{"formula": "CeCu2Si2 (polycrystal, ThCr2Si2 type)", "source": "lab-measured", "superconducting temperature [K]": 0.6}
{"formula": "Bi2Sr2CaCu2O8 (film, 2212, onset, broad transition, c-axis oriented polycrystalline film on Ag, annealed at 870 C in 20% O2)", "source": "lab-measured", "superconducting temperature [K]": 80}
{"formula": "YPd2Sn (Fm-3m, Heusler)", "source": "lab-measured", "superconducting temperature [K]": 4.9}
{"formula": "Cu2Sb", "source": "lab-measured", "superconducting temperature [K]": 0.085}
{"formula": "Bi0.4Pd0.6", "source": "lab-measured", "superconducting temperature [K]": 4}
{"formula": "YBa2Cu3O6.4 (approximate value, oxygen content approximate)", "source": "lab-measured", "superconducting temperature [K]": 20}
{"formula": "HgBa2CuO4 (HBCCO-1201, excess oxygen)", "source": "lab-measured", "superconducting temperature [K]": 95}
{"formula": "Dy3Ba5Cu8O18 (Pmm2, maximum Tc)", "source": "lab-measured", "superconducting temperature [K]": 81}
{"formula": "HgBa2Ca4Cu5O12 (optimally doped by oxygen annealing, outer CuO2 layers)", "source": "lab-measured", "superconducting temperature [K]": 108}
{"formula": "EuBa2Cu3O7 (oxygen-annealed)", "source": "lab-measured", "superconducting temperature [K]": 94}
{"formula": "La0.7Cu0.3 (amorphous)", "source": "lab-measured", "superconducting temperature [K]": 3.5}
{"formula": "YBa2(Cu0.95Fe0.05)3O7.1 (tetragonal)", "source": "lab-measured", "superconducting temperature [K]": 74}
{"formula": "Mo (film, ion-sputtered thin film containing noble gas, expanded lattice)", "source": "lab-measured", "superconducting temperature [K]": 7.2}
{"formula": "V3Ga (Pm-3n, A15, stoichiometric)", "source": "lab-measured", "superconducting temperature [K]": 15.9}
{"formula": "La (crystalline bulk element, uncharged)", "source": "lab-measured", "superconducting temperature [K]": 4.88}
{"formula": "V3Ir (Pm-3n, A15)", "source": "lab-measured", "superconducting temperature [K]": 1.7}
{"formula": "MgB2 (film, 10 nm thick film on 6H-SiC)", "source": "lab-measured", "superconducting temperature [K]": 37}
{"formula": "Bi2Sr2Ca2Cu3O10 (Bi-2223, zero resistivity)", "source": "lab-measured", "superconducting temperature [K]": 110}
{"formula": "YBa2Cu3O7 (defect perovskite type)", "source": "lab-measured", "superconducting temperature [K]": 95}
{"formula": "PrOs4Sb12 (Im-3, filled skutterudite, upper of two transitions)", "source": "lab-measured", "superconducting temperature [K]": 1.887}
{"formula": "Al", "source": "lab-measured", "superconducting temperature [K]": 1.191}
{"formula": "Er0.187Ho0.813Rh4B4 (reentrant superconductor, zero field)", "source": "lab-measured", "superconducting temperature [K]": 6}
{"formula": "La (β (fcc))", "source": "lab-measured", "superconducting temperature [K]": 6.06}
{"formula": "YBa2Cu2.75Ni0.25O7 (orthorhombic, transition midpoint, nominal composition, oxygen content 7-delta)", "source": "lab-measured", "superconducting temperature [K]": 63.9}
{"formula": "Bi2Sr2CaCu2O8 (film, 2212, as-grown MBE film on MgO(100), grown at 610 C, oxygen content not determined)", "source": "lab-measured", "superconducting temperature [K]": 51}
{"formula": "Nb3Al (Pm-3n, A15, wire, high-temperature (>1800 C) direct reaction, near stoichiometric)", "source": "lab-measured", "superconducting temperature [K]": 18.5}
{"formula": "Bi2Sr2CaCu2O8 (transition width 1.5 K)", "source": "lab-measured", "superconducting temperature [K]": 86}
{"formula": "RbC8 (first stage)", "source": "lab-measured", "superconducting temperature [K]": 0.026}
{"formula": "TlBa1.3La0.7CuO5 (nominal composition)", "source": "lab-measured", "superconducting temperature [K]": 52}
{"formula": "Nb0.75Ti0.25N0.83C0.02 (Fm-3m, B1 (NaCl), onset; metal ratio nominal, N and C contents analysed)", "source": "lab-measured", "superconducting temperature [K]": 16.9}
{"formula": "FeSe0.5Te0.5 (film, 150 nm film on lanthanum aluminate)", "source": "lab-measured", "superconducting temperature [K]": 19}
{"formula": "NpPd5Al2 (tetragonal)", "source": "lab-measured", "superconducting temperature [K]": 5}